Reported measurements

## GaAs (acceptor, for Sc)
Experimental results
defect level above the valence band: 0.57 eV

## InP (Zn-doped, after 1 MeV electron irradiation, for P-Zn complex)
Experimental results
defect level above the valence band: 0.52 eV

## ZnS (acceptor (-/0), substitutional on cation site, for Cr)
Experimental results
defect level above the valence band: 2.5 eV

## Si (acceptor, optical ionization energy, for Ga)
Experimental results
defect level above the valence band: 0.072 eV